Experimental results

[lab-measured] Mo3Al (Pm-3n, A15): superconducting temperature = 0.6 K
[lab-measured] Tl2Ba2CaCu2O8 (zero-resistance temperature, oxygen content nominal): superconducting temperature = 110 K
[lab-measured] YBa2Cu3O6.57 (powder): superconducting temperature = 55 K
[lab-measured] Ba2CuO4 (film, 214, onset, epitaxial on SrTiO3): superconducting temperature = 70 K
[lab-measured] YBa2Cu3O6.995: superconducting temperature = 89 K
[lab-measured] CaPt3P (P4/nmm, antiperovskite-based tetragonal): superconducting temperature = 6.6 K
[lab-measured] Ta0.17Nb0.33Hf0.17Zr0.17Ti0.17: superconducting temperature = 7.85 K
[lab-measured] HgBa2CuO5 (tetragonal, maximum reported Tc): superconducting temperature = 97 K
[lab-measured] YBa1.5K0.5Cu3O6.5: superconducting temperature = 88 K
[lab-measured] Y2Ba4Cu8O16: superconducting temperature = 81 K
[lab-measured] YBa2Cu4O8 (grown in Y2O3 crucible): superconducting temperature = 81 K
[lab-measured] Ti24Hf6Nb70: superconducting temperature = 9.8 K
[lab-measured] YBa2Cu3O7 (film, zero resistance, 3 um melt-textured film on unoriented YSZ): superconducting temperature = 86.5 K
[lab-measured] Nb3Au (Pm-3n, A15): superconducting temperature = 11.3 K
[lab-measured] Nb0.85Zr0.15N0.93: superconducting temperature = 13.8 K
[lab-measured] NbN0.82C0.11 (Fm-3m, B1 (NaCl), onset; analysed composition, O:Nb 0.0003): superconducting temperature = 17.2 K
[lab-measured] SrTiO3 (reduced (oxygen-deficient), n-type doped): superconducting temperature = 0.28 K
[lab-measured] Y2Ba4Cu7O14 (onset; oxygen content 14+y): superconducting temperature = 40 K
[lab-measured] Nb3Sn (A15, bulk): superconducting temperature = 18.5 K
[lab-measured] Ta13Mo27W5Re35Ru20 (tetragonal): superconducting temperature = 5.27 K
[lab-measured] U: superconducting temperature = 0.25 K
[lab-measured] HgBa2CuO5: superconducting temperature = 95 K
[lab-measured] Er2Ba4Cu7O15 (Cmmm, 247, maximum Tc; O15-delta): superconducting temperature = 55 K
[lab-measured] Pb2Sr2Eu0.7Ca0.3Cu3O8 (powder, onset of diamagnetism): superconducting temperature = 64 K
[lab-measured] ScAlAu2 (CsCl type): superconducting temperature = 4.4 K
[lab-measured] Bi2Sr2CaCu2O8 (film, Bi-2212, annealed 870 C 1 h in air, quenched from 620 C; transition width 7.7 K): superconducting temperature = 85 K
[lab-measured] Ti0.95Ir0.05 (bcc, homogenized at 1400 C): superconducting temperature = 2.7 K
[lab-measured] Tl2Ba2Ca2Cu3O10 (I4/mmm, Tl-2223): superconducting temperature = 125 K
[lab-measured] NbC (half of normal resistance lost): superconducting temperature = 10 K
[lab-measured] FeSe (monolayer, single layer on SrTiO3, vacuum annealed, approximate gap-closing temperature): superconducting temperature = 65 K
[lab-measured] YBa2(Cu0.95Fe0.05)3O7: superconducting temperature = 75 K
[lab-measured] Mo3Al2C (P4132, polycrystal, β-Mn type, approximate): superconducting temperature = 9 K